The band gap of LaI₂ is 0 eV, as it is metallic. The conduction band of NaI lies around 5.9 eV above its valence band.